Reported measurements

[experimental] SiC (P63mc, film, 4H, for Fe): defect level below the conduction band = 0.39 eV
[experimental] Si (for Ba): defect level below the conduction band = 0.32 eV